Measurements on Nb0.2V0.8 (interdiffusion, smoothed against composition, for Nb-V, 1678 to 2023 K) yield an activation energy of diffusion of 63 kcal/mol.
Measurements on SiO2 (amorphous, silica glass, for H2O, 873 to 1473 K) yield an activation energy of diffusion of 18.3 kcal/mol.
Measurements on MgAl2O4 (spinel, for O) yield an activation energy of diffusion of 105 kcal/mol.
Measurements on Bi2Te3 (C33, for Ag, in the basal plane, 373 to 773 K) yield an activation energy of diffusion of 9.68 kcal/mol.
Measurements on Cr (polycrystal, higher-energy of two components, for Fe, 1253 to 1693 K) yield an activation energy of diffusion of 79.3 kcal/mol.
By experiment, one obtains for Mo0.65W0.35 (polycrystal, for W, 1773 to 2673 K) an activation energy of diffusion of 85 kcal/mol.
Measurements on Fe0.981Ni0.019 (14C tracer, for C, 773 to 1073 K) yield an activation energy of diffusion of 26.6 kcal/mol.
By experiment, one obtains for Li (polycrystal, for Ga, 389 to 446 K) an activation energy of diffusion of 12.91 kcal/mol.
By experiment, one obtains for Al (for Al) an activation energy of diffusion of 28.75 kcal/mol.
By experiment, one obtains for Ge (for O, 773 to 1073 K) an activation energy of diffusion of 46.5 kcal/mol.
By experiment, one obtains for Nb0.32U0.68 (γ, chemical interdiffusion, for Nb, 1348 to 1573 K) an activation energy of diffusion of 69.7 kcal/mol.
By experiment, one obtains for CePO4 (monazite, for Pb) an activation energy of diffusion of 141 kcal/mol.